Reported measurements

Cs (273 to 299 K) | lab-measured | linear thermal expansion coefficient 95 10⁻⁶/K
CaSO4(H2O)2 (gypsum, along a, 310 K) | lab-measured | linear thermal expansion coefficient 1.6 10⁻⁶/K
Be (polycrystal, grade S-200-FH) | lab-measured | linear thermal expansion coefficient 11.3 10⁻⁶/K
GaP (300 K) | lab-measured | linear thermal expansion coefficient 4.6 10⁻⁶/K
Fe (at STP) | lab-measured | linear thermal expansion coefficient 12 10⁻⁶/K
Al2O3 (293 to 1673 K) | lab-measured | linear thermal expansion coefficient 9.8 10⁻⁶/K
Si (one value listed for both Si and polysilicon) | lab-measured | linear thermal expansion coefficient 2.5 10⁻⁶/K
Lu2(MoO4)3 (orthorhombic, mean linear, 298 to 1073 K) | lab-measured | linear thermal expansion coefficient -6.02 10⁻⁶/K